Values from experiment

## PbTe (above about 450 K, to heavy-hole valence band)
Measured results
band gap: 0.4 eV

## Gd2O3
Measured results
band gap: 6.0 eV

## SiC (P63mc, 6H, indirect, optical absorption)
Measured results
band gap: 3.0 eV

## GaN (P63mc, film, wurtzite, direct, undoped, optical absorption, 298 K)
Measured results
band gap: 3.4 eV

## In0.48Ga0.52P
Measured results
band gap: 2.0 eV

## Te (thermal gap, extrapolated to 0 K, 0 K)
Measured results
band gap: 0.3 eV

## ZnS (F-43m, zinc blende, 300 K)
Measured results
band gap: 3.7 eV

## HfS2 (indirect)
Measured results
band gap: 2.0 eV

## Cu2ZnSnSe4 (film, Cu-poor Zn-rich film, Cu/(Zn+Sn)=0.83, Zn/Sn=1.15)
Measured results
band gap: 0.9 eV

## Na6Cu8Sn3Se13 (cubic)
Measured results
band gap: 1.8 eV

## In4Se3 (approximate)
Measured results
band gap: 0.7 eV

## NaF (Fm-3m, rock-salt, approximate)
Measured results
band gap: 12.0 eV

## InP (direct, 300 K)
Measured results
band gap: 1.3 eV

## ZnO (approximate value, 298 K)
Measured results
band gap: 3.3 eV

## SrAl12O19 (magnetoplumbite, approximate)
Measured results
band gap: 7.6 eV

## AlP (approximate)
Measured results
band gap: 2.5 eV